Experiment gives CoO (57Fe2+ probe in CoO host, for Fe, 169 K) a hyperfine field of 20 T.
Experiment gives Y2Fe14B (line at 48.4 MHz, one of two Y sites (4g, 4f), for Y) a hyperfine field of 23 T.
Experiment gives Na3RuO4 (for Ru) a hyperfine field of 59 T.
Experiments find that Fe2C (η-carbide, stoichiometric η-carbide precipitates in as-quenched martensitic steel, for Fe) has a hyperfine field of 18 T.
Experiments find that Fe3C (cementite, in coal char activated carbon, for Fe, 298 K) has a hyperfine field of 20 T.
Experiments find that Y1.5Gd1.5Al0.6Cr0.6Fe3.8O12 (Ia-3d, powder, garnet, octahedral (a) site, for Fe, 298 K) has a hyperfine field of 43 T.
Experiments find that FeRh (bcc-FeRh, bulk site of antiferromagnetic ribbon, after inducing exchange bias, for Fe) has a hyperfine field of 25 T.
Experiments find that Fe2O3 (maghemite, second of two components, for Fe, 77 K) has a hyperfine field of 52 T.
Experiments find that Fe2TiO5 (powder, monoclinic, most probable of distribution, prepared at 750 °C for 120 h in chlorine, for Fe, 298 K) has a hyperfine field of 32 T.
Experiment gives K2FeF5(H2O) (low-temperature saturation value, for Fe) a hyperfine field of 52 T.
Experiment gives Fe2O3 (hematite, corrosion deposit, for Fe, 298 K) a hyperfine field of 51 T.
Experiment gives NdSb (for Nd) a hyperfine field of 292 T.